Laboratory data

CsZnPO4 (form I, 613 K) | experimental | unit cell a = 9.191 Å, b = 5.493 Å, c = 9.406 Å
Ni4W (body-centred tetragonal cell) | experimental | unit cell a = 5.73 Å, c = 3.55 Å
Hg (R-3m, A10, hexagonal axes) | experimental | unit cell a = 3.46 Å, c = 6.71 Å
PdF2 (P213, powder, high-pressure, distorted fluorite type) | experimental | unit cell a = 5.322 Å
CuInS2 (roquesite) | experimental | unit cell a = 5.51 Å, c = 11.05 Å
CoF3 | experimental | unit cell a = 5.071 Å, c = 13.29 Å
BaPuO3 (perovskite type) | experimental | unit cell a = 4.39 Å
(Cs6Cl)2Cs5(Ga15Ge9Se48) (tetragonal) | experimental | unit cell a = 14.387 Å, c = 28.012 Å
Ca4Y6Si4P2O26 (apatite) | experimental | unit cell a = 9.35 Å, c = 6.82 Å
UOs4B4 (I41/acd, LuRu4B4 type) | experimental | unit cell a = 7.512 Å, c = 15.053 Å
GdB6 (polycrystal) | experimental | unit cell a = 4.107 Å
LaNi5 (P6/mmm, CaCu5 type) | experimental | unit cell a = 5.02 Å, c = 3.98 Å